As measured, TiO2 (P42/mnm, rutile, calculated from lattice parameters) is found to have a density of 4245 kg/m³. La4W3O15 (P42/nmc) was studied experimentally, and its density equals 7160 kg/m³. Rh (film, electrodeposited, sulfate bath) was studied experimentally, and its density equals 12370 kg/m³. Th (293 K) was studied experimentally, and its density equals 11520 kg/m³. As measured, Cr (at STP) is found to have a density of 7150 kg/m³. As measured, CO2 (solid, solid at sublimation point, 194.75 K) is found to have a density of 1564 kg/m³. Ni (commercially pure nickel 200) was studied experimentally, and its density equals 8900 kg/m³. H2O (ice, 273 K) was studied experimentally, and its density equals 916.8 kg/m³. VI2 (hexagonal) was studied experimentally, and its density equals 5000 kg/m³. TiN (theoretical pore-free density) was studied experimentally, and its density equals 5400 kg/m³. As measured, Eu (293 K) is found to have a density of 5200 kg/m³. As measured, Sn (polycrystal, 99.98 wt% Sn, chill-cast) is found to have a density of 7280 kg/m³. ZrMo2 (Fd-3m, polycrystal, C15 Laves) was studied experimentally, and its density equals 8605 kg/m³. Mg was studied experimentally, and its density equals 1736 kg/m³. NaHSO4 (286 K) was studied experimentally, and its density equals 2435 kg/m³. Al2O3 (ceramic, 99% alumina substrate) was studied experimentally, and its density equals 3970 kg/m³. Sn (white, 293 K) was studied experimentally, and its density equals 7298 kg/m³. As measured, LaOOH (P21/m, monoclinic) is found to have a density of 5360 kg/m³. (ZrO2)0.97(Y2O3)0.03 (P42/nmc, tetragonal, 298 K) was studied experimentally, and its density equals 6080 kg/m³. XeF2 (solid, 298 K) was studied experimentally, and its density equals 4300 kg/m³. As measured, Cu (typical engineering value) is found to have a density of 8900 kg/m³. CaFeSi2O6 (hedenbergite) was studied experimentally, and its density equals 3540 kg/m³. Mn (298 K) was studied experimentally, and its density equals 7325 kg/m³. As measured, Cu0.706Zn0.294 (brass, nominal 70Cu-30Zn by weight, 293 K) is found to have a density of 8440 kg/m³. SiC (P63mc, ceramic, 6H) was studied experimentally, and its density equals 3227 kg/m³. As measured, Cu (average, cast-rolled, 298 K) is found to have a density of 8906 kg/m³. CdS was studied experimentally, and its density equals 4824 kg/m³. As measured, Ag (99.9% Ag, 298 K) is found to have a density of 10524 kg/m³. As measured, Cr (800 K) is found to have a density of 7040 kg/m³. As measured, TiN (cubic) is found to have a density of 5440 kg/m³. As measured, C (film, diamond, CVD diamond) is found to have a density of 3530 kg/m³. CrSi2 (P6222, C40) was studied experimentally, and its density equals 4910 kg/m³.